Experiments find that ThO2 (298 K) has a standard entropy of 65.27 J/(mol K). Experiment gives Fe3C (Pnma, cementite) a standard entropy of 108 J/(mol K). Experiment gives KAlSi3O8 (orthoclase) a standard entropy of 232.88 J/(mol K). Experiments find that MgSO4(H2O)1 (amorphous, 298 K) has a standard entropy of 138 J/(mol K). Experiment gives Sr (fcc, 298 K) a standard entropy of 55 J/(mol K). Experiments find that CaCO3 (R-3c, calcite, 298 K) has a standard entropy of 92.88 J/(mol K). Experiment gives NaI (298 K) a standard entropy of 98.53 J/(mol K). Experiment gives Ba3(PO4)2 (trigonal) a standard entropy of 356 J/(mol K).